In the laboratory, PbSO4 (at 589 nm, orthorhombic) shows a refractive index of 1.85. According to lab measurements, Al2O3 (corundum (ruby/sapphire)) has a refractive index of 1.79. In the laboratory, Zn3(PO4)2(H2O)4 (at 589 nm, hopeite, middle principal value) shows a refractive index of 1.598. In the laboratory, Si (at 999300 nm, at 0.3 THz, resistivity 11,000 ohm cm) shows a refractive index of 3.414. In the laboratory, BeO (P63mc, at 589 nm, wurtzite, 293 K) shows a refractive index of 1.73. According to lab measurements, LaF3 (film, at 550 nm) has a refractive index of 1.59. According to lab measurements, NH4H2PO4 (at 623.4 nm, along c, 298 K) has a refractive index of 1.4775. According to lab measurements, BaSO4 (Pnma, at 589 nm, barite, single value given) has a refractive index of 1.637. In the laboratory, Na2Cu(SO4)2(H2O)2 (at 589 nm, greatest principal value) shows a refractive index of 1.601. In the laboratory, Hg2ClO (C2/c, at 671 nm, terlinguaite, least principal value) shows a refractive index of 2.35. According to lab measurements, Ca5Mn(Si3O9)2 (P-1, at 589 nm, dalnegorskite, natural sample, some Fe on Mn site, least principal value) has a refractive index of 1.64. According to lab measurements, LiNa5(PO4)2 (P212121, at 589 nm, olympite, least principal value) has a refractive index of 1.51. In the laboratory, NaCl (film, at 59000 nm) shows a refractive index of 2.18. According to lab measurements, CaTiO3 (at 589 nm, orthorhombic perovskite, single value listed for anisotropic crystal) has a refractive index of 2.38. In the laboratory, TiO2 (amorphous, film, at 633 nm, sputtered, nearly stoichiometric, nitrogen traces) shows a refractive index of 2.3. In the laboratory, NaB5O8(H2O)5 (C2/c, at 589 nm, sborgite, middle principal value) shows a refractive index of 1.438. According to lab measurements, BaZnF4 (at 1060 nm, along a) has a refractive index of 1.507. According to lab measurements, NaAl11O17 (at 589 nm, beta alumina, in the basal plane) has a refractive index of 1.676. According to lab measurements, GaSe (at 5300 nm, along c, 293 K) has a refractive index of 2.46. According to lab measurements, Al2Si2O5(OH)4 (at 589 nm, halloysite, single value for birefringent mineral) has a refractive index of 1.52. According to lab measurements, MgCl2 (at 589 nm, hexagonal, along c, 298 K) has a refractive index of 1.59. In the laboratory, K1.65(NH4)0.35SO4 (at 589 nm, arcanite, natural taylorite, approximate composition, greatest principal value) shows a refractive index of 1.5062. In the laboratory, Al2SiO5 (at 589 nm, sillimanite, single value listed) shows a refractive index of 1.66. In the laboratory, Mg1.2Fe0.8SiO4 (Pnma, at 589 nm, olivine, middle principal value) shows a refractive index of 1.735. According to lab measurements, Si (at 590 nm) has a refractive index of 3.96. According to lab measurements, C (at 396.9 nm, diamond) has a refractive index of 2.4653. According to lab measurements, ZnTe (film, at 650 nm) has a refractive index of 3.06. According to lab measurements, Se (at 589 nm, hexagonal, in the basal plane) has a refractive index of 3. According to lab measurements, Ce2(MoO4)3 (at 589 nm, tetragonal, in the basal plane) has a refractive index of 2.019. In the laboratory, KAlO2 (Fd-3m, at 589 nm, cubic, C9 type) shows a refractive index of 1.603. In the laboratory, H2O (at 589 nm, hexagonal ice, along c, 269.55 K) shows a refractive index of 1.3105. In the laboratory, PbWO4 (at 589 nm, monoclinic, least principal value) shows a refractive index of 2.27.